Experimental results

In the laboratory, GaP (F-43m, zincblende) shows a spin-orbit splitting of the valence band of 0.08 eV.
According to lab measurements, AlSb (298 K) has a spin-orbit splitting of the valence band of 0.676 eV.
In the laboratory, Mg2Si (Fm-3m, CaF2 type) shows a spin-orbit splitting of the valence band of 0.03 eV.
In the laboratory, RbCl shows a spin-orbit splitting of the valence band of 0.12 eV.
According to lab measurements, GaP (cubic, 4.2 K) has a spin-orbit splitting of the valence band of 0.08 eV.